[experimental] Al2O3 (polycrystal, FP continuous fibre): density = 3.95 g/cm³
[experimental] AsH3 (103 K): density = 1.96 g/cm³